Values from experiment

According to lab measurements, NH4Br (solid, 293 K) has an elastic constant C12 of 9.1 GPa. In the laboratory, Ca5(PO4)3F (fluorapatite, natural crystal, 298 K) shows an elastic constant C12 of 44 GPa. According to lab measurements, Li2B4O7 (tetragonal (4mm)) has an elastic constant C12 of 3.6 GPa. According to lab measurements, Cu0.55Zn0.45 (β) has an elastic constant C12 of 102 GPa. In the laboratory, SrMoO4 (tetragonal) shows an elastic constant C12 of 60 GPa. In the laboratory, RbCl (210 K) shows an elastic constant C12 of 6.7 GPa. According to lab measurements, LiTaO3 (constant electric field) has an elastic constant C12 of 44 GPa. In the laboratory, MnO (Fm-3m, NaCl structure) shows an elastic constant C12 of 110 GPa. In the laboratory, GaAs (298 K) shows an elastic constant C12 of 54 GPa. In the laboratory, Mg2SiO4 (β) shows an elastic constant C12 of 75 GPa. In the laboratory, CdS (hexagonal (6mm)) shows an elastic constant C12 of 52 GPa. In the laboratory, CsCl (300 K) shows an elastic constant C12 of 8.8 GPa. According to lab measurements, ZnS (F-43m, zincblende) has an elastic constant C12 of 67 GPa. In the laboratory, Mg2Ge (adiabatic, 298 K) shows an elastic constant C12 of 23 GPa. In the laboratory, NaCl (298 K) shows an elastic constant C12 of 12 GPa. According to lab measurements, PbMg0.2233Nb0.4467Ti0.33O3 (poled, small signal, laboratory grade) has an elastic constant C12 of 103 GPa. According to lab measurements, Pd (293 K) has an elastic constant C12 of 177 GPa. According to lab measurements, RbCl (150 K) has an elastic constant C12 of 6.8 GPa. According to lab measurements, Ag (Fm-3m, fcc, 600 K) has an elastic constant C12 of 88 GPa. In the laboratory, KCr(SO4)2(H2O)12 (298 K) shows an elastic constant C12 of 9.3 GPa. According to lab measurements, BeO (P63mc, bromellite) has an elastic constant C12 of 127 GPa. In the laboratory, CdTe (cubic, 298 K) shows an elastic constant C12 of 37 GPa. According to lab measurements, NH4H2PO4 (tetragonal paraelectric, 293 K) has an elastic constant C12 of 5.9 GPa. According to lab measurements, ZnO has an elastic constant C12 of 121 GPa.